Laboratory data

Experiment gives BAs (F-43m, zincblende, natural boron, highest of many spots, 298 K) a thermal conductivity of 1160 W/(m K). Experiment gives TiB2 (ceramic, hot pressed, about 98% dense, 298 K) a thermal conductivity of 62.5 W/(m K).